As measured, PdAs2 (Pa-3, pyrite, 298 K) is found to have a density of 7.94 g/cm³.
CdTe (cubic, 298 K) was studied experimentally, and its density equals 5.857 g/cm³.